Experimental results

Na2NiCrF7 (weberite type) | experimental | Curie-Weiss temperature -35 K
FeTe (tetragonal, between PbO (B10) and Cu2Sb (C38) types, nominal formula, actual composition near FeTe0.9) | experimental | Curie-Weiss temperature -130 K
FeF3 (P6/mmm, hexagonal tungsten bronze, approximate) | experimental | Curie-Weiss temperature -600 K
Rb0.5Cs0.5CoF3 (6H) | experimental | Curie-Weiss temperature -135 K
FeAl2O4 (Fd-3m, spinel, 8% Fe on B site) | experimental | Curie-Weiss temperature -130 K
Dy (Curie-Weiss fit above 250 K, along c) | experimental | Curie-Weiss temperature 121 K
Er (P63/mmc, hcp, in the basal plane) | experimental | Curie-Weiss temperature 32 K
Tb (hcp) | experimental | Curie-Weiss temperature 236 K
YbNiB4 (in the basal plane) | experimental | Curie-Weiss temperature -159 K
Gd0.5Er0.5Cr0.9Mn0.1O3 (high-temperature paramagnetic region, 100 Oe) | experimental | Curie-Weiss temperature -29 K
Yb3Ga5O12 (Ia-3d, garnet, low-temperature fit with added temperature-independent term, corrected to spherical sample) | experimental | Curie-Weiss temperature 0.048 K
(MnCl)LaNb2O7 (polycrystal, fit above 160 K) | experimental | Curie-Weiss temperature -131 K
Bi2NiMnO6 (C2, ceramic, monoclinic double perovskite, approximate, at 10 kOe) | experimental | Curie-Weiss temperature 140 K
ZnMn0.5Ga1.5O4 (spinel, quenched in water from 1150 C) | experimental | Curie-Weiss temperature -60 K
Fe6W6C (Fd-3m, polycrystal, Ni6Mo6C type) | experimental | Curie-Weiss temperature 28 K
CaLaBaCu2.85Fe0.15O7 (Curie-Weiss fit 80-300 K with constant term) | experimental | Curie-Weiss temperature -4.2 K
Gd2Mo2O7 (Fd-3m, pyrochlore) | experimental | Curie-Weiss temperature 66 K
YbMn0.95Cr0.05O3 (hexagonal) | experimental | Curie-Weiss temperature -166 K
CoO | experimental | Curie-Weiss temperature -320 K
MnSn2 (I4/mcm, CuAl2 (C16) type) | experimental | Curie-Weiss temperature 190 K
GdInCu4 (polycrystal) | experimental | Curie-Weiss temperature -47 K
(Mo0.2Pd0.8)0.99Fe0.01 (fcc, 1% Fe dissolved in the alloy, Curie-Weiss fit after subtracting host susceptibility) | experimental | Curie-Weiss temperature 0 K
GdRhPb (P-62m, ZrNiAl type, Curie-Weiss fit above 50 K, 0.1 T, along c) | experimental | Curie-Weiss temperature 9 K
PrH2.57 (polycrystal) | experimental | Curie-Weiss temperature -75 K